Experimental results

Experiments find that Li7MnN4 (P-43n, fluorite-derived, Mn(1) site, 4 neighbours, for Mn-N) has a bond length of 1.91 Å. Experiments find that KTaO3 (cubic perovskite, for Ta-O) has a bond length of 1.99 Å. Experiments find that V6O13 (C2/m, high-temperature monoclinic, shortest V-O distance, V(31)-O(61), for V-O, 293 K) has a bond length of 1.641 Å. Experiment gives La0.97Ce0.03FeO3 (orthorhombic perovskite, Fe-O1 bond, for Fe-O) a bond length of 2.0084 Å. Experiments find that YbC2 (I4/mmm, CaC2 type, for C-C, 5 K) has a bond length of 1.291 Å. Experiments find that ZnCl2 (for Zn-Cl) has a bond length of 2.3 Å. Experiments find that Gd3Al5O12 (Ia-3d, garnet, octahedral site, for Al-O) has a bond length of 1.944 Å. Experiments find that CdPo (F-43m, sphalerite (B3), for Cd-Po) has a bond length of 2.886 Å. Experiment gives MgTe (P63mc, wurtzite, for Mg-Te) a bond length of 2.76 Å. Experiment gives LiI (Fm-3m, rock salt, for Li-I, 298 K) a bond length of 3.03 Å. Experiment gives ZnSiP2 (I-42d, chalcopyrite, for Zn-P, 298 K) a bond length of 2.375 Å. Experiments find that U(Co0.25Cu0.75)2Ge2 (I4/mmm, ThCr2Si2 type, for U-(Co,Cu)) has a bond length of 3.235 Å. Experiment gives CsF (for Cs-F) a bond length of 3.007 Å. Experiment gives MoO2 (monoclinic distorted rutile (MoO2 type), short metal-metal distance in doublet, for Mo-Mo) a bond length of 2.51 Å. Experiment gives MnCaSi2O6 (johannsenite, shortest in octahedron, for Mn-O) a bond length of 2.134 Å. Experiments find that MnPt (disordered, for Mn-Mn) has a bond length of 2.749 Å. Experiment gives CoZr3 (Cmcm, PuBr3 (BRe3) type, for Co-Zr) a bond length of 2.58 Å. Experiment gives Gd2SiO5 (P21/c, RE Oxy A type, monoclinic, mean of nine, Gd(1) site, for Gd-O) a bond length of 2.49 Å. Experiments find that Mg3Al2(SiO4)3 (pyrope, shorter of two distances, for Mg-O) has a bond length of 2.197 Å. Experiments find that Th(NO3)4(H2O)5 (water H2O(3), second H, for O-H) has a bond length of 0.983 Å. Experiments find that SnS2 (for Sn-S) has a bond length of 2.55 Å. Experiment gives Bi2In4S9 (Bi2In4S9 type, octahedral In, for In-S) a bond length of 2.63 Å. Experiments find that EuGe2 (shortest Eu-Ge distance, for Eu-Ge) has a bond length of 3.11 Å. Experiment gives Cu4Bi4S9 (for S-S) a bond length of 2.095 Å. Experiment gives BaMnFeF7 (P21/c, mean of octahedron, for Mn-F) a bond length of 2.12 Å. Experiment gives LiYF4 (scheelite, for Li-F) a bond length of 1.902 Å. Experiment gives PbO (red, for Pb-O) a bond length of 2.31 Å. Experiments find that TlF (Pma2, orthorhombic, distorted NaCl type, mean of four nearest neighbours, for Tl-F) has a bond length of 2.58 Å. Experiment gives ErFeO3 (Pnma, shortest of three Fe-O distances, for Fe-O) a bond length of 2.002 Å. Experiment gives CoO (Fm-3m, rocksalt, mean over the MX6 octahedron, for Co-O) a bond length of 2.133 Å. Experiments find that LiBr (solid compared with melt, probably near melting point, for Li-Br) has a bond length of 2.85 Å. Experiment gives CsH3(SeO3)2 (P-1, phase I, Se(1)-O(2), for Se-O, 298 K) a bond length of 1.699 Å.